| compound | formation enthalpy [kJ/mol], experimental |
|---|---|
| Fe0.95O (298 K) | -264.6 |
| CuCl (zincblende, 298 K) | -135 |
| NaI (298 K) | -289.6 |
| CaAl2(Al2Si2O10)(OH)2 (margarite, 298.15 K) | -6239.6 |
| CoF3 (hexagonal, 298 K) | -789.9 |
| Pt(OH)2 (powder, 298 K) | -351.6 |
| SiO2 (solid, 298.15 K) | -910.9 |
| OsSi (298 K) | -65.2 |
| Zr2Si (tetragonal) | -208.5 |
| CaSO4 (298 K) | -1430 |
| BaCrO4 (298 K) | -1428 |
| TiO2 (298 K) | -918 |
| Fe3O4 (298 K) | -1130 |
| BaI2 (298 K) | -602.9 |
| Ca3Al2Si3O12 (298 K) | -6643.4 |
| VBr2 (298 K) | -365.3 |
| UO3 (298 K) | -1263.6 |
| PbSiO3 (298 K) | -1145.7 |
| Pr2(SeO3)3SeO2 (298.15 K) | -3108.3 |
| CaS (298.15 K) | -482.7 |
| CuSe (hexagonal) | -40 |
| NiI2 (298 K) | -86 |
| Al2SiO5 (Pnma, sillimanite) | -2589.1 |
| AgNO3 (298 K) | -123.6 |
| AsS (realgar, 298.15 K) | -30.9 |
| B2O3 (298 K) | -1271.9 |
| Ti3O5 (α-Ti3O5, 298 K) | -2460 |
| As2Se3 (298.15 K) | -86.1 |
| Tb2O3 | -1870 |
| ZnS (298 K) | -206 |
| CuO (298 K) | -157.17 |
| PrO2 | -949.7 |